Experimental results

SnSe (polycrystal, 1.5e+17 carriers per cm³, n-type, 2% Sb-doped, sintered nanostructured, 300 K) | experimental | heat capacity 51.4 J/(mol K)
HBO2 (P-43n, cubic, HBO2-I, 298.15 K) | experimental | heat capacity 54.56 J/(mol K)
ZnSO4(H2O)6 (298 K) | experimental | heat capacity 357.97 J/(mol K)
HgSO4 (298.15 K) | experimental | heat capacity 102.2 J/(mol K)